{"formula": "BiFeO3 (powder, for Fe, 298 K)", "source": "experimental", "quadrupole splitting [mm/s]": 0.594}
{"formula": "(SnO)5(H2O)2 (for Sn)", "source": "experimental", "quadrupole splitting [mm/s]": 2.04}
{"formula": "H3Fe(CN)6 (for Fe, 300 K)", "source": "experimental", "quadrupole splitting [mm/s]": 1.26}
{"formula": "FeGe2 (I4/mcm, C16 (CuAl2 type), e2qQ/2, printed negative, for Fe, 77 K)", "source": "experimental", "quadrupole splitting [mm/s]": 0.1}
{"formula": "Y2Fe14B (8j1 site, for Fe, 298 K)", "source": "experimental", "quadrupole splitting [mm/s]": 0.18}
{"formula": "Rb2FeF4 (for Fe, 78 K)", "source": "experimental", "quadrupole splitting [mm/s]": 2.8}
{"formula": "Fe2O3 (α, magnetic sextet, in wall painting, for Fe, 298 K)", "source": "experimental", "quadrupole splitting [mm/s]": 0.21}
{"formula": "Fe3(PO4)2(OH)2(H2O)6 (ferrostrunzite, Fe3+, Fe(2) site, for Fe, 50 K)", "source": "experimental", "quadrupole splitting [mm/s]": 0.64}